Values from experiment

Researchers measured SiC (polycrystal, α, sublimed, coarse-grained, oriented, 298 to 1523 K) and found that its linear thermal expansion coefficient is 4.51 10⁻⁶/K.
When Yb is measured, the linear thermal expansion coefficient is 24.96 10⁻⁶/K.
When KBr is measured, the linear thermal expansion coefficient is 42 10⁻⁶/K.
Researchers measured Bi (200 K) and found that its linear thermal expansion coefficient is 13.1 10⁻⁶/K.
When Zn (hexagonal, along c, 298 K) is measured, the linear thermal expansion coefficient is 61.7 10⁻⁶/K.
When SnO2 (ceramic, 298 to 773 K) is measured, the linear thermal expansion coefficient is 4.2 10⁻⁶/K.
Researchers measured Pt (cubic, 298 K) and found that its linear thermal expansion coefficient is 8.3 10⁻⁶/K.
When Ni3Sn4 is measured, the linear thermal expansion coefficient is 14.6 10⁻⁶/K.
Researchers measured NdTa3O9 (1273 K) and found that its linear thermal expansion coefficient is 5 10⁻⁶/K.
Researchers measured I (orthorhombic) and found that its linear thermal expansion coefficient is 83 10⁻⁶/K.
Researchers measured Y (P63/mmc, α, hcp, along a) and found that its linear thermal expansion coefficient is 6 10⁻⁶/K.
Researchers measured Mg (along c, 293 K) and found that its linear thermal expansion coefficient is 27 10⁻⁶/K.
Researchers measured Co (averaged over directions, 1100 K) and found that its linear thermal expansion coefficient is 15.4 10⁻⁶/K.
Researchers measured Al2O3 (ceramic, 99% alumina, sintered, not fully dense, 298 to 473 K) and found that its linear thermal expansion coefficient is 6.3 10⁻⁶/K.
When MgTi2O5 (along c) is measured, the linear thermal expansion coefficient is 15.9 10⁻⁶/K.
When Si (Fd-3m, diamond cubic, 100 K) is measured, the linear thermal expansion coefficient is -0.339 10⁻⁶/K.